Reported measurements

| formula | transition pressure [GPa], measured |
|---|---|
| P (As-type rhombohedral, to simple cubic structure, approximate, 543 K) | 9 |
| Bi (tI, incommensurate, to bcc (cI2, W type), 298 K) | 7.7 |
| KI (Fm-3m, NaCl type, to CsCl structure, 293 to 473 K) | 1.7652 |
| Fe (bcc, to hcp; average of hcp-in on loading and bcc-in on unloading, 573 K) | 12.6 |
| Cs (III, to Cs IV, increasing pressure, 298 K) | 4.3 |
| Ti (polycrystal, α, to omega phase; nano-grained (~100 nm), no pressure medium, 298 K) | 10 |
| NH4HSO4 (between phases IV and V, 467 K) | 0.98067 |
| CuI (173 K) | 1.6083 |